URu₂Si₂
Gap: 0 eV

CeORuP
Gap: 0 eV

Ru₇B₃
Gap: 0 eV

RuSb
Gap: 0 eV